Measured properties

composition & method & Abbe number \\
\hline
TiO2 (P42/mnm, rutile) & experiment & 9.9 \\